formula, source, bulk modulus [GPa]
"BaCO3 (Pnma, witherite, 298 K)", experimental, 50.4
"Kr (solid, 77 K)", experimental, 2.1
"Zr0.92Y0.16O2.08 (Fm-3m, fluorite, adiabatic, 298 K)", experimental, 217.7
"Ce0.6Lu0.4O1.8 (Fm-3m, powder, fluorite)", experimental, 170
"MgCO3 (magnesite, 298 K)", experimental, 102.8
Er (hcp), experimental, 47.4
"CaF2 (Fm-3m, fluorite, adiabatic, from single-crystal elastic constants, 298 K)", experimental, 84.1
"AgCl (Fm-3m, rock salt, isothermal, 300 K)", experimental, 41.61
"Al2O3 (R-3c, α, sapphire)", experimental, 240
Bi (cast), experimental, 31.3
"(ZrO2)0.88(Y2O3)0.12 (Fm-3m, fluorite, adiabatic, Hill average from single-crystal constants, 298 K)", experimental, 201
"Mg2Si2O6 (P21/c, clinoenstatite P21/c)", experimental, 111
Mg58.5Cu30.5Y11 (amorphous), experimental, 49.4
"Ni2SiO4 (Fd-3m, powder, spinel, isothermal, Birch-Murnaghan fit with pressure derivative fixed at 4, 296 K)", experimental, 214
"Cu (fcc, low-temperature limit)", experimental, 142.03
"Ga (Cmce, α)", experimental, 56.9